According to lab measurements, Mg0.23Zn0.77O (film, at 632.8 nm, hexagonal) has a refractive index of 1.9.
In the laboratory, LiAlSiO4 (at 589 nm, low eucryptite, trigonal, least principal value) shows a refractive index of 1.6.
In the laboratory, Nb0.5Ti0.5 (at 3000 nm, annealed 1200 C) shows a refractive index of 6.2.
According to lab measurements, C (Fd-3m, at 441 nm, diamond) has a refractive index of 2.4.
In the laboratory, CaMn2(BeSiO4)3 (at 589 nm, trimerite, biaxial crystal) shows a refractive index of 1.7.
According to lab measurements, Zn(OH)2 (at 589 nm, sweetite, in the basal plane) has a refractive index of 1.6.
According to lab measurements, CaWO4 (at 589 nm, scheelite, least principal value) has a refractive index of 1.9.
In the laboratory, CaSi3Al2O10 (at 589 nm, dehydrated scolecite, scolecite after loss of all water, middle principal value) shows a refractive index of 1.5.
According to lab measurements, SrAl4O7 (at 589 nm, middle principal value) has a refractive index of 1.6.
According to lab measurements, TiO2 (P42/mnm, rutile, average) has a refractive index of 2.8.
In the laboratory, SiC (at 589 nm, moissanite, hexagonal, greatest principal value) shows a refractive index of 2.7.
In the laboratory, Cs2Mn(SO4)2(H2O)6 (P21/c, at 589.3 nm, Tutton salt, middle principal value, 298 K) shows a refractive index of 1.5.